Experiment gives GaP a work function of 4.7 eV.
Experiments find that Ta (zero-temperature intercept of linear fit in T) has a work function of 4.33 eV.
Experiments find that Ca has a work function of 2.6 eV.
Experiments find that Zr5Al3 (approximate, 1550 K) has a work function of 3 eV.
Experiment gives Nb (polycrystal, Richardson plot value, fitted with A) a work function of 4.19 eV.
Experiment gives Pd (face-centered cubic) a work function of 4.97 eV.
Experiment gives Fe (Im-3m, β, bcc, below about 910 C transition) a work function of 4.48 eV.
Experiments find that Ca12Al14O33 (C12A7, electron-doped electride C12A7:e-, free oxygen ions replaced by electrons) has a work function of 2.4 eV.
Experiment gives Si a work function of 4.6 eV.
Experiments find that Y (thermal work function) has a work function of 3.07 eV.
Experiment gives Cu (film, relative to Ag standard at 4.33 eV) a work function of 4.49 eV.
Experiment gives Ta a work function of 4.09 eV.
Experiment gives Al ((110) face) a work function of 4.23 eV.
Experiments find that Ir (polycrystal) has a work function of 5.4 eV.
Experiment gives Sr (approximate value) a work function of 2.7 eV.